| Material | $E_g$ (eV) |
|---|---|
| Bi₂Ti₄O₁₁ | 3.24 |
| NdGaO₃ | 3.8 |